| compound | unit cell, experimental |
|---|---|
| BaMg2Al2(PO4)3(OH)3 (penikisite) | a = 9 Å, b = 12.07 Å, c = 4.92 Å |
| V3O5 (low-temperature phase, 298 K) | a = 10 Å |
| W3O (cP8) | a = 5.04 Å |
| GdS2 | a = 7.83 Å, c = 7.96 Å |
| TiSnNi (F-43m, MgAgAs type (half-Heusler)) | a = 5.93 Å |
| LaSrMnO4 (I4/mmm, K2NiF4 type) | a = 3.8 Å, c = 13.1 Å |
| Co (P63/mmc, hcp, 298 K) | a = 2.51 Å, c = 4.07 Å |
| Ba14Li5N6Na11 (F-43m, 293 K) | a = 17.87 Å |
| Ba2CdOsO6 (Fm-3m, double perovskite) | a = 8.36 Å |
| PuPb3 (Pm-3m, AuCu3 type) | a = 4.81 Å |
| KCdCl3 (NH4CdCl3 type) | a = 14.56 Å, b = 8.78 Å, c = 3.99 Å |
| AgPbSb3S6 (andorite VI (senandorite), orthorhombic) | a = 13.02 Å |